Measured properties

compound, source, density [g/cm³]
AgBr (bromyrite), lab-measured, 6.3
"Po (R-3m, β, rhombohedral, 348 K)", lab-measured, 9.47